Experimental results

Hf (298 K) | measured | longitudinal speed of sound 3.67 km/s
CoO (Fm-3m, rock salt, Hill average from single-crystal constants, 303 K) | measured | longitudinal speed of sound 6.595 km/s
NaCl (polycrystal, halite, pore-free evaporite rock, mean value) | measured | longitudinal speed of sound 4.57 km/s
Cu (bulk (plate) velocity, annealed) | measured | longitudinal speed of sound 4.76 km/s
Tl3AsSe3 (along [100]) | measured | longitudinal speed of sound 2.15 km/s
ZnO (film, textured film, density 12% below crystal) | measured | longitudinal speed of sound 4.9 km/s
Au (plate (bulk) velocity) | measured | longitudinal speed of sound 3.24 km/s
(Mg0.61Fe0.36Ca0.03)3Al2Si3O12 (garnet) | measured | longitudinal speed of sound 8.84 km/s
Rb (quasi-isotropic, 298 K) | measured | longitudinal speed of sound 1.496 km/s
CaSO4(H2O)2 (polycrystal, gypsum, 293 K) | measured | longitudinal speed of sound 4.79 km/s
Si (approximate, anisotropic) | measured | longitudinal speed of sound 8.43 km/s
Mn3Al2Si3O12 (Ia-3d, garnet, Hill average from single-crystal constants, 298 K) | measured | longitudinal speed of sound 8.414 km/s
ZnSe (along [110], 300 K) | measured | longitudinal speed of sound 4.61 km/s
Cu5FeS4 (bornite) | measured | longitudinal speed of sound 3.8 km/s
KF (Fm-3m, polycrystal, rock salt) | measured | longitudinal speed of sound 4.63 km/s
HgTe (along [110], 290 K) | measured | longitudinal speed of sound 2.87 km/s
KMgF3 (Pm-3m, cubic perovskite, Hill average of single-crystal elastic constants, 298 K) | measured | longitudinal speed of sound 6.683 km/s
Ta | measured | longitudinal speed of sound 4.15 km/s
CsBr (Pm-3m, polycrystal, CsCl structure, derived from elastic constants and density, VRH average) | measured | longitudinal speed of sound 2.464 km/s
Fe (Im-3m, α, 298 K) | measured | longitudinal speed of sound 5.93 km/s
H2O (hexagonal, along c, 257 K) | measured | longitudinal speed of sound 3.99 km/s
KAlSi3O8 (orthoclase, along [010]) | measured | longitudinal speed of sound 7.64 km/s
Al (polycrystal, 293 K) | measured | longitudinal speed of sound 6.26 km/s
Ni | measured | longitudinal speed of sound 5.806 km/s
Cu2O | measured | longitudinal speed of sound 4.5 km/s
NiO (298 K) | measured | longitudinal speed of sound 6.58 km/s
CaCO3 (calcite, mean value for mineral) | measured | longitudinal speed of sound 6.6 km/s
Si (isotropic average from elastic moduli, 298 K) | measured | longitudinal speed of sound 8.95 km/s
(ZrO2)0.88(Y2O3)0.12 (Fm-3m, fluorite, Hill average from single-crystal constants, 298 K) | measured | longitudinal speed of sound 7.324 km/s
GaP | measured | longitudinal speed of sound 6.3 km/s
C (Fd-3m, diamond, along [111]) | measured | longitudinal speed of sound 18.6 km/s
InAs | measured | longitudinal speed of sound 4.2 km/s